CuSO4(NH3)4(H2O) | experimental | Curie-Weiss temperature -1.2 K
LiMn2O4 | experimental | Curie-Weiss temperature -260 K